Reported measurements

Experiment gives Zn3As2 (tetragonal) a unit cell of a = 11.78 Å, c = 23.64 Å.